When Mg (P63/mmc, hcp, average over the differing neighbour directions in hcp, for Mg-Mg, 293 K) is measured, the bond length is 3.22 Å.
When Co2B (I4/mcm, CuAl2 type, for Co-Co) is measured, the bond length is 2.36 Å.
Researchers measured Lu (for Lu-Lu, 298 K) and found that its bond length is 3.43 Å.
When Cs2(UO2)2V2O8 (mean of 6 nearest O, for Cs-O) is measured, the bond length is 3.16 Å.
When Al2Si2O5(OH)4 (Cc, dickite, mean over octahedral site Al(1), for Al-O) is measured, the bond length is 1.9 Å.
Researchers measured CsErTa6Cl18 (within Ta6 cluster, for Ta-Ta) and found that its bond length is 2.874 Å.
Researchers measured Co3BO5 (Pbam, ludwigite, for B-O) and found that its bond length is 1.391 Å.
When Cs2Te2O5 (Pbca, Te(1) site, shortest bond, for Te-O) is measured, the bond length is 1.83 Å.